Task: give the experimental result for Cu9Fe9S16 (P-42m, at 400 nm, mooihoekite).
Answer: reflectance 14.3 %

Task: give the experimental result for Pb2Bi2S5 (cosalite, visible).
Answer: reflectance 43 %

Task: give the experimental result for TiO2 (rutile, white-light average, not a single wavelength).
Answer: reflectance 23.5 %

Task: give the experimental result for Pb2Bi2S5 (Pnma, at 400 nm, cosalite, R1, lower polarised reflectance).
Answer: reflectance 46.9 %

Task: give the experimental result for Ge (at 40000 nm).
Answer: reflectance 34 %

Task: give the experimental result for Pt (film, at 750 nm, freshly evaporated mirror coating).
Answer: reflectance 77.9 %

Task: give the experimental result for V2O3 (R-3c, at 589 nm, karelianite, corundum type, natural mineral with about 4% Fe2O3).
Answer: reflectance 17.8 %

Q: What reflectance has been measured for Rh (film, at 600 nm, vacuum-sublimed surface)?
A: 79 %.

Q: What reflectance has been measured for FeAl2 (at 505 nm)?
A: 46.4 %.

Q: What reflectance has been measured for Ag2AsS2 (P2/c, at 580 nm, dervillite, average of R1 and R2)?
A: 21.9 %.

Task: give the experimental result for PdBi (at 480 nm, sobolevskite, R1, lower reflectance of anisotropic grain).
Answer: reflectance 46.7 %

Q: What reflectance has been measured for NiTeSe (P-3m1, at 400 nm, kitkaite, R2, higher of the anisotropic pair)?
A: 47 %.